Experimental results

Tc2O7 (298 K) by measurement -> formation enthalpy -1112.9 kJ/mol
VS (P63/mmc, B8, 298 K) by measurement -> formation enthalpy -188 kJ/mol